Measured properties

- PbO (298 K): standard entropy (measured) 16.6 cal/(mol K)
- CoCl2 (298.15 K): standard entropy (measured) 26.09 cal/(mol K)
- NbCr2 (298 K): standard entropy (measured) 19.97 cal/(mol K)
- Na2MoO4 (SOL-A, 298 K): standard entropy (measured) 38.1 cal/(mol K)
- PrH2 (298 K): standard entropy (measured) 13.57 cal/(mol K)
- ZrN (S(298.15 K) - S(0 K), zero-point entropy not included, 298.15 K): standard entropy (measured) 9.29 cal/(mol K)
- CoS0.89 (cubic, 298 K): standard entropy (measured) 12.5 cal/(mol K)
- NaHg2 (298 K): standard entropy (measured) 42 cal/(mol K)
- CuMoO4 (298 K): standard entropy (measured) 31.5 cal/(mol K)
- OsF6 (cubic, 298 K): standard entropy (measured) 58.8 cal/(mol K)
- SiO2 (α-tridymite, 298 K): standard entropy (measured) 10.36 cal/(mol K)
- Nb (298.15 K): standard entropy (measured) 8.73 cal/(mol K)